composition, source, hole mobility [cm²/(V s)]
"Ge (1e+20 carriers per cm³, p-type, heavily doped)", lab-measured, 100
"GaAs (8.6e+15 carriers per cm³, p-type, neutron-transmutation doped, compensated, annealed 830 C, Hall, 298 K)", lab-measured, 242
"SnS (Pnma, film, 1.5e+16 carriers per cm³, orthorhombic)", lab-measured, 15.3
"Cu2ZnSnS4 (film, 3.4e+19 carriers per cm³, p-type, chemical dip film annealed at 200 C)", lab-measured, 0.1
"ZnCr2Se4 (Fd-3m, 4.8e+16 carriers per cm³, spinel, undoped, not annealed, Hall, 298 K)", lab-measured, 3
"ZnO (film, 1.5e+16 carriers per cm³, p-type, nitrogen-doped, grown by chemical vapor deposition, Hall)", lab-measured, 12
"Si (film, approximate, 2 um (111) film on (11-20) sapphire, annealed)", lab-measured, 290
"AlAs (F-43m, zinc-blende)", lab-measured, 290
"InAs (F-43m, zincblende, guide value for pure material, 298 K)", lab-measured, 240
"PbTe (halite, 298 K)", lab-measured, 750
"PbS (purest material, drift, 300 K)", lab-measured, 1000
"PbI2 (along c, drift, 298 K)", lab-measured, 2
Bi2Te3 (tellurobismuthite), lab-measured, 400
"C (Fd-3m, film, 6.8e+16 carriers per cm³, diamond, boron-doped, homoepitaxial CVD film, Hall)", lab-measured, 13.9
CdTe (300 K), lab-measured, 104
Bi2Te3 (298 K), lab-measured, 510
"GaN (undoped, near highest reported, 298 K)", lab-measured, 70
"GaN (F-43m, film, 9.7e+12 carriers per cm³, zincblende, p-type, unintentionally doped, MBE on GaAs (001), Hall, 298 K)", lab-measured, 350
"Ru0.5Pd0.5Sb3 (1.2e+20 carriers per cm³, 298 K)", lab-measured, 35
"InAs (typical bulk value, 298 K)", lab-measured, 400
GaP (77 K), lab-measured, 2000
"ZnTe (F-43m, zincblende, unintentionally doped)", lab-measured, 110